MnO (Li-doped, exhaustion region, drift, 1200 K) | experimental | hole mobility 0.02 cm²/(V s)
CdS0.27Te0.73 (film, p-type, co-sputtered, Hall) | experimental | hole mobility 13.9 cm²/(V s)
Si (Fd-3m, diamond, heavy holes, 300 K) | experimental | hole mobility 370 cm²/(V s)
PbTe (Fm-3m, rock salt, 300 K) | experimental | hole mobility 800 cm²/(V s)
PbSe (77.4 K) | experimental | hole mobility 14000 cm²/(V s)
CuInTe2 (I-42d, 1e+17 carriers per cm³, chalcopyrite, p-type, as-grown with slight In excess, Hall, 300 K) | experimental | hole mobility 35.7 cm²/(V s)
Fe2SiO4 (approximate, small polaron, high temperature (about 1000-1140 C)) | experimental | hole mobility 0.006 cm²/(V s)
Si (intrinsic, 300 K) | experimental | hole mobility 475 cm²/(V s)
CuInS2 (film, 1.8e+15 carriers per cm³, chalcopyrite, p-type polycrystalline film, sulfurised at 450 C, slightly In-rich, Hall) | experimental | hole mobility 2.092 cm²/(V s)
GaAs (F-43m, zincblende, 300 K) | experimental | hole mobility 450 cm²/(V s)
CuO (polycrystal, monoclinic, photoexcited holes, 1.44 eV excitation, Hall, 25 K) | experimental | hole mobility 8000 cm²/(V s)
Ar (solid, drift, 84 K) | experimental | hole mobility 0.023 cm²/(V s)
PbTe (1e+17 carriers per cm³, p-type, highest value observed, 4 K) | experimental | hole mobility 400000 cm²/(V s)
Al0.3Ga0.7As (weak doping limit, 300 K) | experimental | hole mobility 100 cm²/(V s)
LaCuOSe (film, nondoped, p-type epitaxial film, approximate, Hall) | experimental | hole mobility 8 cm²/(V s)
Ge (relatively pure, 300 K) | experimental | hole mobility 1800 cm²/(V s)
AlSb (guide value, pure material, 300 K) | experimental | hole mobility 300 cm²/(V s)
ZnTe (As-doped p-type, highest observed, 298 K) | experimental | hole mobility 200 cm²/(V s)
Bi2Se3 (298 K) | experimental | hole mobility 400 cm²/(V s)
GaN (film, p-type, Mg-doped, doping level 8e17 cm-3, Hall, 298 K) | experimental | hole mobility 15 cm²/(V s)
MnTe (8e+19 carriers per cm³, p-type, hole density as measured at 77 K, 307 K) | experimental | hole mobility 5 cm²/(V s)
Si (highest reported, 300 K) | experimental | hole mobility 450 cm²/(V s)
InAs (F-43m, zincblende, lattice mobility) | experimental | hole mobility 450 cm²/(V s)
GaAs (1.2e+16 carriers per cm³, Zn-doped, p-type, 100 K) | experimental | hole mobility 1000 cm²/(V s)
Ge (Fd-3m, diamond, typical moderately doped material, 300 K) | experimental | hole mobility 1900 cm²/(V s)
CoSb3 (7e+16 carriers per cm³, skutterudite, 298 K) | experimental | hole mobility 1800 cm²/(V s)
InAs (zincblende, 300 K) | experimental | hole mobility 460 cm²/(V s)
Pb0.985K0.015Te0.70Se0.25S0.05 (4.9e+19 carriers per cm³, p-type, K-doped, Hall, 298 K) | experimental | hole mobility 268.89 cm²/(V s)
Ag2Te (Fm-3m, β) | experimental | hole mobility 18 cm²/(V s)
InP (F-43m, zincblende, p-type, from fit to measured temperature dependence, Hall, 300 K) | experimental | hole mobility 150 cm²/(V s)
Bi2Te3 (polycrystal, 1.7e+19 carriers per cm³, p-type, 47.6 wt% Te, 293 K) | experimental | hole mobility 107 cm²/(V s)
Ge (pure material, phonon-limited, 300 K) | experimental | hole mobility 1900 cm²/(V s)